Laboratory data

composition & method & density [g/cm³] \\
\hline
HfN (fcc, theoretical density) & experiment & 13.84 \\
Bi2S3 (Pnma, bismuthinite, mineral, from specific gravity) & experiment & 6.81 \\
NiSe1.20 (NiAs type, 293 K) & experiment & 7.051 \\
MgSiO3 (enstatite, natural colorless gem, Sri Lanka, may contain minor Fe) & experiment & 3.25 \\
(NH4)2ZnCl4 (298 K) & experiment & 1.88 \\
Si3N4 (P63/m, β) & experiment & 3.19 \\
LiNaMn8Si10O28(OH)2 (nambulite) & experiment & 3.51 \\
PtBe12 & experiment & 4.521 \\
Na3AsO4(H2O)12 (hexagonal) & experiment & 1.759 \\
Ti(HAsO4)2(H2O) (α) & experiment & 3.34 \\
SrHI (P4/nmm, PbClF type, 298 K) & experiment & 4.43 \\
Cu0.706Zn0.294 (70% Cu, 30% Zn brass) & experiment & 8.52 \\
Ir (fcc, 293 K) & experiment & 22.63 \\
MnTi2O4 (Fd-3m, spinel) & experiment & 4.37 \\
NaAlO2 (β) & experiment & 2.74 \\
GeTe (Fm-3m, β, cubic) & experiment & 6.19 \\
ZrC & experiment & 6.6 \\
TeO2 & experiment & 5.9 \\
MnNb3S6 (P6322) & experiment & 4.78 \\
PbSeO3 (P21/m, molybdomenite, synthetic) & experiment & 7.07 \\
Hg3O2Cl2 (monoclinic, black form) & experiment & 8.53 \\
Ca2B6O11(H2O)5 (colemanite, from specific gravity) & experiment & 2.42 \\
PbSnS2 (teallite) & experiment & 6.36 \\
PuS & experiment & 10.61 \\